Reported measurements

composition	Curie-Weiss temperature (experimental) [K]
MnGa2O4 (Fd-3m, spinel, by extrapolation)	-128
CoO (Fm-3m, NaCl type)	-280
TbCu4Al (P6/mmm, CaCu5 type)	13
YbMnO3 (orthorhombic, sample from less pure solid-state precursor)	-79